Measured properties

| composition | thermal conductivity [W/(m K)], measured |
|---|---|
| Cu (pure, 573 K) | 369 |
| Al2O3 (ceramic, approximate, pure alumina, 298 K) | 30 |